Values from experiment

- KBr (873 K): density (experimental) 2.5 g/cm³
- Cu5Se4 (athabascaite): density (experimental) 6.6 g/cm³
- CuFe2S3 (cubanite): density (experimental) 4.1 g/cm³
- Pt (291 K): density (experimental) 21 g/cm³
- PuIn3 (Pm-3m, partially ordered AuCu3 type): density (experimental) 9.9 g/cm³
- KMnO4 (Pnma, orthorhombic, H0_2): density (experimental) 2.7 g/cm³
- KCl (Fm-3m, sylvite, printed as specific gravity): density (experimental) 2 g/cm³
- K6Gd4(SO4)9(H2O)8 (C2/c, monoclinic, 298 K): density (experimental) 3.2 g/cm³
- Cu2O(SO4) (dolerophanite): density (experimental) 4.2 g/cm³
- NH4BPO4F (cubic): density (experimental) 2.2 g/cm³
- CeSI (Pbca, α): density (experimental) 5.3 g/cm³
- CuTmPbS3 (orthorhombic, calculated from X-ray cell): density (experimental) 7 g/cm³
- F2O2 (solid, 108 K): density (experimental) 1.9 g/cm³
- YLiF4 (I41/a, scheelite): density (experimental) 4 g/cm³
- Ca(UO2)2(PO4)2(H2O)2 (Pmmm, meta-autunite (8 A hydrate), orthorhombic, calculated from X-ray cell): density (experimental) 3.5 g/cm³
- Na (solid at melting point, 370.75 K): density (experimental) 0.95 g/cm³
- Mg7Si8O22(OH)2 (Pnma, anthophyllite, 298 K): density (experimental) 3 g/cm³
- Pt0.779Rh0.221 (293 K): density (experimental) 20 g/cm³
- U (α, 73 K): density (experimental) 19 g/cm³
- Na2SO3 (hexagonal, listed as specific gravity, 288 K): density (experimental) 2.6 g/cm³
- Zn(NO3)2(H2O)6: density (experimental) 1.9 g/cm³
- LiB3O5 (orthorhombic): density (experimental) 2.5 g/cm³
- Ca5(PO4)3F (apatite, specific gravity, natural gem): density (experimental) 3.2 g/cm³
- C (polycrystal, graphite, pyrolytic graphite, highly oriented, processed below 2500 C): density (experimental) 2.2 g/cm³